Reported measurements

## SrMg2 (P63/mmc, MgZn2 type (C14))
Experimental results
unit cell: a = 6.439 Å, c = 10.494 Å

## ZrBe13 (Fm-3c, NaZn13 type (D2_3))
Experimental results
unit cell: a = 10.05 Å

## Mg0.9Fe0.1Al3BSiO9 (grandidierite, natural mineral, Pbnm setting)
Experimental results
unit cell: a = 10.335 Å, b = 10.978 Å, c = 5.76 Å

## Pd2Si (hexagonal superstructure of Fe2P type, superstructure cell)
Experimental results
unit cell: a = 13.055 Å, c = 27.49 Å

## EuFeO3 (powder, orthorhombic perovskite, Pbnm setting)
Experimental results
unit cell: a = 5.376 Å, b = 5.611 Å, c = 7.69 Å

## BeO (hexagonal)
Experimental results
unit cell: a = 2.69 Å, c = 4.37 Å

## Cs2NaTiF6 (R-3m, 12L elpasolite, Cs2NaCrF6 type)
Experimental results
unit cell: a = 6.272 Å, c = 30.91 Å

## Mg3(PO4)2(H2O)8 (bobierrite)
Experimental results
unit cell: a = 10.067 Å, b = 27.926 Å, c = 4.667 Å

## BaCa(CO3)2 (barytocalcite)
Experimental results
unit cell: a = 8.134 Å, b = 5.229 Å, c = 6.547 Å

## CrCl3 (described with hexagonal cell)
Experimental results
unit cell: a = 5.952 Å, c = 17.47 Å

## CsCoF4 (tetragonal, 298 K)
Experimental results
unit cell: a = 12.478 Å, c = 12.971 Å

## Ca10(PO4)6(OH)1.2Cl0.8 (powder, apatite)
Experimental results
unit cell: a = 9.538 Å, c = 6.85 Å

## SrCrO3 (Pm-3m, cubic perovskite, synthesised at high pressure)
Experimental results
unit cell: a = 3.82 Å

## Nb0.88Rh0.12 (α Nb solid solution)
Experimental results
unit cell: a = 3.265 Å

## NaBr (cubic)
Experimental results
unit cell: a = 5.96 Å

## KFe(SO4)2 (yavapaite)
Experimental results
unit cell: a = 8.152 Å, b = 5.153 Å, c = 7.877 Å